Laboratory data

[experimental] BaCO3 (aragonite type, axes in printed order, longest first, not the Pnma setting): unit cell = a = 8.835 Å
[experimental] (CaO)3(Al2O3)(H2O)6 (cubic): unit cell = a = 12.576 Å
[experimental] HgMg3 (P63/mmc, Na3As type): unit cell = a = 4.86 Å, c = 8.64 Å
[experimental] Ce2S3 (film, orthorhombic, after 250 Gy gamma irradiation): unit cell = a = 7.673 Å, b = 15.964 Å
[experimental] CoSe2: unit cell = a = 5.859 Å
[experimental] Cd0.96Zn0.04Te: unit cell = a = 6.464 Å
[experimental] SrTiO3 (Pm-3m, ceramic, cubic perovskite, sintered in air, 298 K): unit cell = a = 3.915 Å
[experimental] Fe3B7O13Cl (R3c, trigonal boracite, 298 K): unit cell = a = 8.623 Å, c = 21.05 Å
[experimental] BaFeO2.93 (P63/mmc, hexagonal BaTiO3 type): unit cell = a = 5.672 Å, c = 13.75 Å
[experimental] Cu1.85Ag0.60Pb0.70Bi4.40S9 (cupromakovickyite): unit cell = a = 13.4 Å, b = 4.01 Å, c = 29.93 Å
[experimental] Co65Ga20As15 (hexagonal): unit cell = a = 3.968 Å, c = 5.021 Å
[experimental] Ni44.6Mn29.1Ga20.1Co6.2 (orthorhombic nonmodulated martensite, 298 K): unit cell = a = 6.58 Å, b = 5.52 Å, c = 5.51 Å
[experimental] Hg4GeS6 (low-temperature monoclinic): unit cell = c = 12.382 Å
[experimental] Cu5FeS4 (Fm-3m, intermediate bornite, 458 K): unit cell = a = 10.981 Å
[experimental] MnO2 (P42/mnm, rutile (β), 298 K): unit cell = c = 2.873 Å
[experimental] OsO2 (P42/mnm, rutile): unit cell = a = 4.51 Å, c = 3.19 Å
[experimental] V39Fe8Ti28.6Cr24.4 (Im-3m, bcc): unit cell = a = 3.039 Å
[experimental] C3.4Co3W10 (P63/mmc, powder, x): unit cell = a = 7.83 Å, c = 7.836 Å
[experimental] Na3Cr(OH)6Mo6O18(H2O)8 (triclinic cell, 298 K): unit cell = a = 10.908 Å, b = 10.981 Å, c = 6.468 Å
[experimental] Al2(UO2)3(PO4)2(OH)6(H2O)10 (phuralumite, monoclinic): unit cell = c = 9.38 Å
[experimental] UTa3O10: unit cell = a = 7.4 Å, b = 12.82 Å, c = 15.76 Å
[experimental] LiSrAl3N4 (triclinic, Eu2+-doped): unit cell = a = 5.846 Å, b = 7.479 Å, c = 9.92 Å
[experimental] MgSe (hexagonal): unit cell = a = 4.145 Å, c = 6.723 Å
[experimental] GdScO3 (film, epitaxial film): unit cell = c = 7.88 Å
[experimental] CeRh (CrB type): unit cell = c = 4.152 Å
[experimental] CsCaH3 (Pm-3m, cubic perovskite, 298 K): unit cell = a = 4.617 Å
[experimental] Au10Sn (P63/mmc, β, Ni3Ti type): unit cell = a = 2.902 Å, c = 9.51 Å
[experimental] Hf (hexagonal): unit cell = a = 3.206 Å, c = 5.087 Å
[experimental] CeCu2Sn2 (P4/nmm, CaBe2Ge2 type): unit cell = a = 4.456 Å, c = 10.475 Å
[experimental] CaCr0.5Os0.5O3 (orthorhombic perovskite): unit cell = a = 5.38 Å, b = 7.66 Å, c = 5.47 Å
[experimental] AgBiTe2 (high-temperature phase): unit cell = a = 6.155 Å
[experimental] CsBSi2O6 (I41/acd, kirchhoffite, tetragonal, natural mineral): unit cell = a = 13.019 Å, c = 12.9 Å